Values from experiment

Researchers measured YC2 (tetragonal) and found that its density is 4.53 g/cm³.